Consider PdSe2, which has an energy gap of around 0.4 eV.

For LaPd2Sb2, the energy gap is zero.